Reported measurements

By experiment, one obtains for ZrW2 (Fd-3m, C15) a unit cell of a = 7.63 Å.

Measurements on KO2 (I4/mmm, tetragonal CaC2 type, 298 K) yield a unit cell of a = 4.033 Å, c = 6.699 Å.

Measurements on LaRu4Sb12 (Im-3, filled skutterudite) yield a unit cell of a = 9.27 Å.

Measurements on MgFe2O4 (Fd-3m, ceramic, cubic spinel) yield a unit cell of a = 8.369 Å.

Measurements on UPb3 (Pm-3m, powder, Cu3Au type) yield a unit cell of a = 4.791 Å.

Measurements on KFe3AlSi3O10(OH)2 (annite 1M, 298 K) yield a unit cell of a = 5.391 Å, b = 9.35 Å, c = 10.313 Å.

Measurements on TlBa2CuO5 (tetragonal, approximate, slightly oxygen off-stoichiometric) yield a unit cell of a = 3.8 Å, c = 9.5 Å.

By experiment, one obtains for Zr (Im-3m, β, bcc, 1113 K) a unit cell of a = 3.62 Å.

Measurements on N (cubic) yield a unit cell of a = 5.66 Å.

By experiment, one obtains for BN a unit cell of a = 3.62 Å.

Measurements on Cu8.4Fe1.2Bi10.8S22 (Phase Z, monoclinic) yield a unit cell of a = 17.483 Å, b = 3.902 Å, c = 12.869 Å.

Measurements on UO3 (P-3m1, α) yield a unit cell of a = 3.97 Å, c = 4.16 Å.